Table 1. Energy gap of some solids
Material	E_g (eV)
BaPtSi3	0
Na2SrSiS4	3.87